Reported measurements

Researchers measured Al2O3 (R-3c, ceramic, corundum) and found that its linear thermal expansion coefficient is 7.4 10⁻⁶/K.
Researchers measured Te (trigonal, in the basal plane, 298 to 701 K) and found that its linear thermal expansion coefficient is 32 10⁻⁶/K.